Values from experiment

In the laboratory, CaAl2Si2O8 (anorthite, at 1 MHz, 298 K) shows a static permittivity of 6.2.

In the laboratory, Ba3MgNb2O9 (ceramic, microwave frequency, sintered with Cu-B oxide aid) shows a static permittivity of 31.

According to lab measurements, Pb(Mg0.24Nb0.48Ti0.28)O3 (pyroelectric material, listed for 75 C operation, along [111]) has a static permittivity of 660.

According to lab measurements, ((K0.5Na0.5)(Nb0.935Sb0.065)O3)0.96(SrZrO3)0.04 (ceramic, 001-textured, F001 97%, approximate) has a static permittivity of 2700.

In the laboratory, Li2O (at 7-15 GHz, before irradiation) shows a static permittivity of 6.

According to lab measurements, PbTiO3 (film, 0.5-2 um film on platinum coated silicon, 298 K) has a static permittivity of 100.

In the laboratory, Mg(NH4)2(SO4)2(H2O)6 (along c) shows a static permittivity of 6.1.

According to lab measurements, BN (hexagonal, pyrolytic, at 4 GHz, in the basal plane, 1648 K) has a static permittivity of 5.24.

In the laboratory, BeO (ceramic, at 1 MHz, typical substrate value) shows a static permittivity of 6.5.

In the laboratory, SiO2 (quartz, clamped, in the basal plane) shows a static permittivity of 4.43.

According to lab measurements, Ta2O5 (film, 1 kHz to 1 MHz, 298 K) has a static permittivity of 23.

In the laboratory, Sr(Ga0.5Ta0.5)O3 (Pm-3m, ceramic, cubic perovskite, at 1 MHz) shows a static permittivity of 27.